{"formula": "Ge (293 K)", "source": "experimental", "heat capacity [J/(mol K)]": 24.3}
{"formula": "Mg (hcp, 300 K)", "source": "experimental", "heat capacity [J/(mol K)]": 24.72}
{"formula": "CaMg(CO3)2 (R-3, dolomite, 293 K)", "source": "experimental", "heat capacity [J/(mol K)]": 162}
{"formula": "C (diamond, 298 K)", "source": "experimental", "heat capacity [J/(mol K)]": 6.03}